Laboratory data

As measured, LiNbO3 is found to have a ferroelectric Curie temperature of 1140 °C.